| formula | electron mobility [cm²/(V s)], measured |
|---|---|
| Te (hexagonal, 300 K) | 1000 |
| GaAs (film, n-type epitaxial, sample 132B, 77 K) | 10200 |